Measured properties

composition	optical gap (experimental) [eV]
PbZr0.53Ti0.47O3 (film)	3.39
ZnO (film, Al-doped, RF sputtered from ceramic target, highest substrate temperature (250 C), Tauc plot)	3.29